Reported measurements

composition, source, static permittivity
"La0.6Y1.4O3 (film, hexagonal, sputtered, annealed at 600 C in N2)", lab-measured, 26
"Al2SiO4F2 (powder, topaz, 60 Hz, 250 mesh powder in liquid)", lab-measured, 6.09
"BaTiO3 (non-ferroelectric form, 293 K)", lab-measured, 60
SrO, lab-measured, 13.3
"CaTiO3 (Pnma, ceramic, orthorhombic perovskite, microwave, sintered at 1250 C, some pores and cracks)", lab-measured, 163
"GaN (P63mc, wurtzite, 300 K)", lab-measured, 9.5
"SiO (film, evaporated film about 1 um thick, at 1-1000 kHz)", lab-measured, 6
"(Ba0.7Sr0.3)0.995Nd0.005Ti0.99Mn0.01O3 (ceramic, at 1 kHz, 91-98% dense, 298 K)", lab-measured, 1876